Laboratory data

Experiment gives NaF (sample pressed at 8000 atm, 273 K) a thermal conductivity of 10 W/(m K).

Experiment gives Cu3SbSe4 (I-42m, stannite type, 298 K) a thermal conductivity of 3 W/(m K).

Experiment gives Cd (83 K) a thermal conductivity of 109 W/(m K).

Experiment gives BeO (ceramic, 99.0% BeO, 0.5% Al2O3, 0.5% MgO, density 2.94 g/cm3, 298 K) a thermal conductivity of 193 W/(m K).

Experiments find that Co0.90Ir0.10Sb3 (skutterudite, lattice part) has a thermal conductivity of 3.2 W/(m K).

Experiments find that Np (α-Np, 300 K) has a thermal conductivity of 6.3 W/(m K).

Experiment gives Fe0.661Ni0.339 (293 K) a thermal conductivity of 11 W/(m K).

Experiments find that Ru0.42Al0.2Cr0.38 (Pm-3m, polycrystal, B2, 298 K) has a thermal conductivity of 27 W/(m K).

Experiments find that C (diamond, 373 K) has a thermal conductivity of 700 W/(m K).

Experiment gives Al6Si2O13 (ceramic, mullite, 298 K) a thermal conductivity of 4.2 W/(m K).

Experiment gives TlBr (300 K) a thermal conductivity of 0.53 W/(m K).

Experiments find that TlBr0.42I0.58 (KRS-5, nominal composition, 298 K) has a thermal conductivity of 0.54 W/(m K).

Experiments find that SiO2 (quartz, along c, 15 K) has a thermal conductivity of 1250 W/(m K).

Experiment gives Ag3CuS2 (polycrystal, sample with some pores, uncertainty about 15%, 100 K) a thermal conductivity of 0.3 W/(m K).

Experiment gives Te (P3121, along c) a thermal conductivity of 3.5 W/(m K).

Experiment gives Al2O3 (polycrystal, α, FP fiber, 298 K) a thermal conductivity of 38 W/(m K).